Measured properties

By experiment, one obtains for W2C a melting point of 2760 °C. Measurements on Cu2CdGeSe4 (incongruent) yield a melting point of 840 °C. By experiment, one obtains for Mg3B2O6 (congruent) a melting point of 1356 °C. Measurements on Ti2Cd (I4/mmm, MoSi2 type, incongruent, peritectic, uncertain by 50 C) yield a melting point of 850 °C. Measurements on BF3 yield a melting point of -127 °C. By experiment, one obtains for K2SO4 (α) a melting point of 1069 °C. Measurements on NHF2 (solid) yield a melting point of -116.4 °C. By experiment, one obtains for (NO)2S2O7 a melting point of 217 °C.